composition, source, thermal conductivity [W/(cm K)]
Al (900 K), experimental, 2.13
"TiN (ceramic, 88% dense, nitrogen-deficient, 1190.2 K)", experimental, 0.273
"Mo (at least 99.9% pure, 14 K)", experimental, 2.01
Cr (80 K), experimental, 1.82
"TiC (sample density 4.77 g/cm3, 2333 K)", experimental, 0.481
"LaFe4Sb12 (lattice part, 298 K)", experimental, 0.017
"KH2AsO4 (tetragonal, along a, 289.2 K)", experimental, 0.0182